Laboratory data

TiC (polycrystal, cubic, isotropic average from single-crystal data, 293 K) by measurement -> Poisson's ratio 0.199
RbCoF3 (Pm-3m, cubic perovskite, Hill average of single-crystal elastic constants, 295 K) by measurement -> Poisson's ratio 0.287
Al2O3 (corundum) by measurement -> Poisson's ratio 0.25
V5Si3 by measurement -> Poisson's ratio 0.271
SiO2 (quartz, Voigt-Reuss-Hill average from single-crystal elastic constants) by measurement -> Poisson's ratio 0.103
SiC (listed among synthetic fibers, 296 K) by measurement -> Poisson's ratio 0.21
TiB2 (298 K) by measurement -> Poisson's ratio 0.11
Cu (Fm-3m, fcc) by measurement -> Poisson's ratio 0.345
B4C by measurement -> Poisson's ratio 0.21
Ag (annealed, >99.9% purity, 296 K) by measurement -> Poisson's ratio 0.364
TiN (298 K) by measurement -> Poisson's ratio 0.23
Al2O3 (ceramic, 99.9% Al2O3, translucent) by measurement -> Poisson's ratio 0.22